Some typical values of the band gap are 0.06 eV for CeFe2Al10 and 0 eV for Ce3PdIn11.